Values from experiment

Experiments find that Si (for P-vacancy pair) has a defect level below the conduction band of 0.44 eV.
Experiments find that Si0.75Ge0.25 (film, acceptor, relaxed epilayer, n-type Sb-doped, apparent activation energy, for Sb-vacancy pair) has a defect level below the conduction band of 0.51 eV.